{"formula": "FeS2 (Pa-3, pyrite, 2p3/2, unreacted electrode, for Fe)", "source": "measured", "core-level binding energy [eV]": 706.3}